Experiment gives NaN3 (293 K) a density of 1.846 g/cm³.
Experiments find that Ca5(PO4)3F (fluorapatite, natural mineral, blue-green, Finland) has a density of 3.2 g/cm³.